compound, source, hole mass [m_e]
"Ge (heavy hole, along [111])", experimental, 0.38